BaGa2SiSe6 has a band gap of 2.88 eV.

With a band gap of 3.1 eV, Ba0.6Sr0.4TiO3 is a wide-gap material.